aluminium selenide
Gap: 3.1 eV

Ta3Al
Gap: 0 eV